Experimental results

| formula | linear thermal expansion coefficient [10⁻⁶/K], measured |
|---|---|
| BeO (ceramic) | 8.4 |
| SiO2 (amorphous, fused silica, mean coefficient) | 0.5 |
| Si3N4 (ceramic, pure dense) | 3.3 |
| Sr2TiO4 (I4/mmm, powder, K2NiF4 type, along a, 298 to 1273 K) | 12 |
| Zr (in the basal plane, 1100 K) | 4.9 |
| ZnO (in the basal plane, 300 K) | 4.8 |
| Cu (hard drawn) | 17 |
| GaP (298 K) | 4.7 |